Laboratory data

compound	zone-centre LO phonon (experimental) [cm⁻¹]
CuCl (F-43m, zinc blende, 190 K)	212
CsI (Pm-3m, CsCl type)	91